Reported measurements

composition & method & saturation moment per atom [μB] \\
\hline
LaCo13 (amorphous) & experiment & 1.5 \\
NiFeCrO4 (spinel) & experiment & 0.057 \\
Co2Cr0.6Fe0.4Al (Pm-3m, film, B2, epitaxial (001) on MgO, grown at 800 K) & experiment & 0.62 \\
Tm (along c, 0 K) & experiment & 7.1 \\